Experiment gives GaAs (n-type, with Pt, 300 K) a Schottky barrier for electrons of 0.94 eV.
Experiments find that Si ((111) face, n-type, (1x1) unreconstructed interface, effective barrier extrapolated to image-force ideality factor, with Ag) has a Schottky barrier for electrons of 0.74 eV.
Experiment gives SiC (P63mc, 4H, C-face, hydrogen-terminated before metallization, with Ni) a Schottky barrier for electrons of 1.6 eV.
Experiment gives SiC (n-type; average where reported values spread, with Mo, 300 K) a Schottky barrier for electrons of 1.3 eV.
Experiment gives SiC (P63mc, (000-1) face, 6H, n-type, C face, with Ni, 300 K) a Schottky barrier for electrons of 1.68 eV.
Experiment gives SiC (P63mc, (0001) face, 4H, as deposited, with Ni) a Schottky barrier for electrons of 1.6 eV.
Experiments find that Al2O3 (film, oxide deposited at 850 C, with Al) has a Schottky barrier for electrons of 3.05 eV.
Experiments find that GaAs (unannealed to 500 C anneal, approximate value, with W) has a Schottky barrier for electrons of 0.65 eV.
Experiment gives TiO2 (P42/mnm, rutile, n-type, in air, with Ru) a Schottky barrier for electrons of 0.1 eV.
Experiments find that InP (n-type, highest reported value, with Cu, 300 K) has a Schottky barrier for electrons of 0.42 eV.
Experiments find that Si (lightly doped n-type, with Rh) has a Schottky barrier for electrons of 0.73 eV.
Experiment gives SiC (P63mc, (0001) face, 4H, n-type, with Ti) a Schottky barrier for electrons of 0.95 eV.
Experiments find that SiC (P63mc, 4H, n-type, contact annealed 500 C in N2, with W) has a Schottky barrier for electrons of 1.11 eV.
Experiments find that SiC (P63mc, (0001) face, 4H, annealed at 600 C, with Mo) has a Schottky barrier for electrons of 1.21 eV.
Experiment gives Ga2O3 ((010) face, β, inhomogeneous barrier, with Au, 300 K) a Schottky barrier for electrons of 1.97 eV.
Experiment gives Si ((100) face, n-type, with IrSi3) a Schottky barrier for electrons of 0.94 eV.